As measured, Cs2CO3 (monoclinic) is found to have a melting point of 793 °C.
As measured, NH4Rh(SO4)2(H2O)12 is found to have a melting point of 102 °C.
Al23O27N5 (Fd-3m, ceramic, γ-AlON, spinel) was studied experimentally, and its melting point equals 2150 °C.
As measured, Fe (δ (bcc)) is found to have a melting point of 1539 °C.